{"formula": "PbO (massicot, 298 K)", "source": "measured", "standard entropy [J/(mol K)]": 69}
{"formula": "ZnCO3 (R-3c, smithsonite, 298 K)", "source": "measured", "standard entropy [J/(mol K)]": 82}
{"formula": "Cs (Im-3m, bcc, 298 K)", "source": "measured", "standard entropy [J/(mol K)]": 85}
{"formula": "MnSe (α, heat capacity extrapolated below 54 K, 298.15 K)", "source": "measured", "standard entropy [J/(mol K)]": 91}
{"formula": "Ag2S (β, 298.15 K)", "source": "measured", "standard entropy [J/(mol K)]": 151}
{"formula": "Hg2Cl2 (calomel, 298.15 K)", "source": "measured", "standard entropy [J/(mol K)]": 191}
{"formula": "V2O4 (298.15 K)", "source": "measured", "standard entropy [J/(mol K)]": 104}
{"formula": "CaCl2(H2O)6", "source": "measured", "standard entropy [J/(mol K)]": 285}
{"formula": "CrI2 (298 K)", "source": "measured", "standard entropy [J/(mol K)]": 154}
{"formula": "Al2SiO5 (Pnnm, andalusite, optimised to fit calorimetry and reversal experiments, 298 K)", "source": "measured", "standard entropy [J/(mol K)]": 91}
{"formula": "HgSe (α, second-law value from vapour pressure, 298.15 K)", "source": "measured", "standard entropy [J/(mol K)]": 103}
{"formula": "SiO2 (amorphous, 298 K)", "source": "measured", "standard entropy [J/(mol K)]": 47}
{"formula": "U3O7 (298 K)", "source": "measured", "standard entropy [J/(mol K)]": 251}
{"formula": "Na2SiO3 (orthorhombic, 298 K)", "source": "measured", "standard entropy [J/(mol K)]": 114}
{"formula": "MnCl2 (R-3m, 298 K)", "source": "measured", "standard entropy [J/(mol K)]": 117}
{"formula": "Fe2SiO4 (298.15 K)", "source": "measured", "standard entropy [J/(mol K)]": 152}